Reported measurements

In the laboratory, Al (fcc) shows a vacancy formation energy of 0.68 eV.

In the laboratory, Kr (solid, for Kr) shows a vacancy formation energy of 0.077 eV.

According to lab measurements, Mg (hcp) has a vacancy formation energy of 0.79 eV.

According to lab measurements, Fe (bcc, paramagnetic) has a vacancy formation energy of 1.5 eV.